Reported measurements

Q: What density has been measured for CaMg(UO2)(CO3)3(H2O)12 (P21/m, swartzite, calculated from unit cell)?
A: 2.3 g/cm³.

Task: give the experimental result for Al2Si2O5(OH)4 (kaolinite, pigment, from specific gravity).
Answer: density 2.6 g/cm³

Q: What density has been measured for PbSO4 (Pnma, anglesite)?
A: 6.3 g/cm³.

Task: give the experimental result for Zn3(PO4)2(H2O)4 (beta hopeite, specific gravity).
Answer: density 3 g/cm³

Task: give the experimental result for Nd(OH)3.
Answer: density 5 g/cm³

Task: give the experimental result for Ca4Na2Al4(PO4)4O2F6(H2O)5 (P21/m, morinite, calculated from lattice constants).
Answer: density 2.9 g/cm³

Q: What density has been measured for Bi4Te2S (R-3m, joséite-B, measured on natural mineral)?
A: 8.3 g/cm³.

Q: What density has been measured for Ho2Pb3Sn3S12 (orthorhombic, calculated from X-ray cell)?
A: 6.2 g/cm³.

Task: give the experimental result for TaB2.
Answer: density 13 g/cm³

Task: give the experimental result for W (2073 K).
Answer: density 19 g/cm³

Q: What density has been measured for Ca3(PO4)2 (R3c, β)?
A: 3.1 g/cm³.

Q: What density has been measured for SiO2 (low (α) cristobalite)?
A: 2.3 g/cm³.

Q: What density has been measured for NiAs (hexagonal, 298 K)?
A: 7.8 g/cm³.

Task: give the experimental result for Cu2CdSiTe4 (tetragonal, calculated from X-ray cell).
Answer: density 5.9 g/cm³

Q: What density has been measured for Sn2P2O7 (amorphous, 298 K)?
A: 4.6 g/cm³.

Q: What density has been measured for Ga2Se?
A: 5 g/cm³.

Q: What density has been measured for Na0.8Ca0.2Al1.2Si2.8O8 (plagioclase (oligoclase))?
A: 2.6 g/cm³.

Q: What density has been measured for N3P3Cl5Br (Pnma, X-ray density from lattice constants)?
A: 2.2 g/cm³.

Task: give the experimental result for CrBr2.
Answer: density 4.4 g/cm³

Q: What density has been measured for Pb3(SeO3)Cl4(H2O) (orlandiite, calculated from X-ray cell)?
A: 5.7 g/cm³.

Task: give the experimental result for As4S (duranusite).
Answer: density 4.5 g/cm³

Task: give the experimental result for LuYSiO5 (Ce-doped scintillator).
Answer: density 6 g/cm³

Q: What density has been measured for Er (hexagonal, 298 K)?
A: 9.1 g/cm³.

Task: give the experimental result for HgSO4.
Answer: density 6.5 g/cm³

Q: What density has been measured for Mg(UO2)2(SiO3OH)2(H2O)6 (sklodowskite)?
A: 3.7 g/cm³.

Task: give the experimental result for SiC (α, hexagonal).
Answer: density 3.2 g/cm³

Task: give the experimental result for NbC (fcc, from lattice parameter).
Answer: density 7.8 g/cm³

Task: give the experimental result for Cs2NaInF6 (Fm-3m, K2NaCrF6 type, X-ray density).
Answer: density 4.9 g/cm³

Q: What density has been measured for Mn (complex cubic, 293 K)?
A: 7.4 g/cm³.

Task: give the experimental result for Li2Cr2O7(H2O)2 (from specific gravity).
Answer: density 2.3 g/cm³

Q: What density has been measured for UAl8Fe4 (I4/mmm, ThMn12 type)?
A: 5.8 g/cm³.

Task: give the experimental result for KTbO2 (R-3m, powder, α-NaFeO2 type, directly measured, not X-ray density).
Answer: density 5.8 g/cm³